| compound | refractive index, lab-measured |
|---|---|
| GaAs0.583P0.417 (polycrystal, at 2070 nm, Se- or Te-doped, n~1e18 cm-3, 87 K) | 3.16 |
| Ca3Fe2(SiO4)3 (at 589 nm, garnet, demantoid) | 1.89 |